formula & method & density [g/cm³] \\
\hline
Tl4Sn5S12 (triclinic, calculated from lattice parameters) & experiment & 5.6 \\
PuB (cubic, theoretical density) & experiment & 14 \\
HBO2 (P21/c, monoclinic, HBO2-II) & experiment & 2 \\
Na2Sn(OH)6 (hexagonal) & experiment & 3 \\
PuC (Pu-238) & experiment & 14 \\
Cu2MnSnSe4 (tetragonal, X-ray density) & experiment & 5.4 \\
K2Mo3O10(H2O)3 (orthorhombic, directly measured density) & experiment & 3.1 \\
Mg4Zn7 (C2/m, directly measured density) & experiment & 4.8 \\
V2O3 (corundum) & experiment & 4.8 \\
Cr (printed as specific gravity, 293 K) & experiment & 7.1 \\
Pr2(SO4)3(H2O)8 (298 K) & experiment & 2.8 \\
SiC (CVD, at 273 or 293 K) & experiment & 3.2 \\
Na0.61K0.39AlSi3O8 (synthetic high-temperature alkali feldspar series) & experiment & 2.6 \\
In2O3 (R-3c, α, corundum) & experiment & 7.3 \\
Ag2Te (cubic (I), 1098 K) & experiment & 7.7 \\
MnUSe3 (orthorhombic) & experiment & 7.6 \\
CaMgSiO4 (monticellite (olivine), 298 K) & experiment & 3.1 \\
MoC (P-6m2, WC type, theoretical, from lattice constants, 298 K) & experiment & 8.8 \\
LiF (Fm-3m, rock-salt) & experiment & 2.6 \\
CaMg(CO3)2 (R-3, dolomite, specific gravity) & experiment & 2.9 \\
KF (Fm-3m, halite type, X-ray density) & experiment & 2.5 \\
Na3Mn(PO4)(CO3) (sidorenkite, calculated from X-ray cell) & experiment & 3 \\
TiC (cubic, theoretical density) & experiment & 4.9 \\
NdTe (cubic, theoretical density) & experiment & 7.4 \\
Cu (hard-drawn) & experiment & 8.9 \\
TiO2 (P42/mnm, rutile, printed as relative density) & experiment & 4.2 \\
CuCN & experiment & 2.9 \\
NpN (Fm-3m, NaCl type) & experiment & 14 \\
HgAl2Se4 (Fd-3m, spinel, metastable high-pressure phase) & experiment & 6.1 \\
Al(H2AsO4)3(H2O)2 (orthorhombic) & experiment & 3.2 \\
CeO2 (cubic) & experiment & 7.2 \\
TaC (Fm-3m, NaCl type) & experiment & 15 \\